Values from experiment

PbI2 (2H, ground state, derived from diamagnetic shift using high-frequency dielectric constant) by measurement -> exciton binding energy 61.4 meV
BN (film, hexagonal, approximate, indirectly deduced from temperature dependence) by measurement -> exciton binding energy 740 meV
CuAlSe2 (A (Γ4) exciton, 10 K) by measurement -> exciton binding energy 24 meV
GaN (P63mc, film, wurtzite, A exciton, 4/3 of n=1 to n=2 separation, 10 K) by measurement -> exciton binding energy 26 meV
Ge (indirect exciton, one of two lines) by measurement -> exciton binding energy 3.2 meV
Si (low temperature) by measurement -> exciton binding energy 14 meV
ZnO by measurement -> exciton binding energy 63.1 meV
CdTe (2 K) by measurement -> exciton binding energy 10.3 meV
GaN (P63mc, wurtzite, A exciton) by measurement -> exciton binding energy 25.2 meV
CdTe by measurement -> exciton binding energy 10.4 meV
Si (Fd-3m, diamond) by measurement -> exciton binding energy 14.4 meV
ZnO by measurement -> exciton binding energy 61 meV
MoS2 (P63/mmc, 2H, A exciton, approximate) by measurement -> exciton binding energy 55 meV
GaSe (P-6m2, ε, direct exciton, approximate value, 4.2 K) by measurement -> exciton binding energy 20 meV
Si (bulk, approximate value) by measurement -> exciton binding energy 15 meV
ZnSe (F-43m, zincblende) by measurement -> exciton binding energy 19 meV
ZnSe (F-43m, zincblende, approximate) by measurement -> exciton binding energy 18 meV
CdTe (A exciton, 1.6 K) by measurement -> exciton binding energy 11 meV
CuGaSe2 (I-42d, A exciton) by measurement -> exciton binding energy 16 meV
CuCl (F-43m, zincblende, Z3 exciton, hydrogenic series, 4 K) by measurement -> exciton binding energy 213 meV
CdSe (exciton Rydberg energy) by measurement -> exciton binding energy 16 meV
ZnO (P63mc, wurtzite, direct, B exciton) by measurement -> exciton binding energy 50.4 meV
NaCl (Frenkel exciton) by measurement -> exciton binding energy 900 meV
CuCl by measurement -> exciton binding energy 190 meV
ZnO (P63mc, zincite, C valence band, 4.2 K) by measurement -> exciton binding energy 61 meV
CdTe by measurement -> exciton binding energy 10.6 meV
ZnTe by measurement -> exciton binding energy 12.8 meV
GaP (F-43m, zincblende) by measurement -> exciton binding energy 22 meV
LiF by measurement -> exciton binding energy 1600 meV
GaAs by measurement -> exciton binding energy 4.1 meV
CdS (P63mc, wurtzite, A exciton, from 1s-2s splitting, 4.2 K) by measurement -> exciton binding energy 28 meV
Cu2O (n=1 ground state, larger than the 97 meV Rydberg of the excited states) by measurement -> exciton binding energy 150 meV